According to lab measurements, WO3 (film, n-type polycrystalline film surface, undamaged) has a work function of 4.5 eV.
In the laboratory, W (approximate, surface state affects value) shows a work function of 4.5 eV.